Mn (from data near half the Debye temperature, calorimetric) | lab-measured | Debye temperature 420 K
InP (F-43m, sphalerite, from heat capacity at the stated temperature, calorimetric, 200 K) | lab-measured | Debye temperature 424 K
La1.85Sr0.15CuO4 (ceramic, calorimetric) | lab-measured | Debye temperature 430 K
Ag (from data near half the Debye temperature, calorimetric) | lab-measured | Debye temperature 220 K